Q: What activation energy of diffusion has been measured for W (for Ce)?
A: 3.5 eV.

Task: give the experimental result for Ca5(PO4)3F (fluorapatite, low-temperature term of two-term fit, for Ca, along c, 1000 to 1800 K).
Answer: activation energy of diffusion 2.46 eV

Q: What activation energy of diffusion has been measured for SiO2 (amorphous, film, approximate, under applied electric field, N2 ambient, for Ag, 548 to 638 K)?
A: 1.24 eV.

Q: What activation energy of diffusion has been measured for NaCl (for Na, 860 to 1070 K)?
A: 2.04 eV.

Q: What activation energy of diffusion has been measured for NbH0.833 (β, for H, 163 to 193 K)?
A: 0.18 eV.

Task: give the experimental result for Pd (from jump frequency, above 100 K, for D).
Answer: activation energy of diffusion 0.21 eV

Q: What activation energy of diffusion has been measured for Cu2S (high chalcocite, above 104 C, for Cu)?
A: 0.15 eV.

Task: give the experimental result for Si (for Na, 1073 to 1373 K).
Answer: activation energy of diffusion 0.76 eV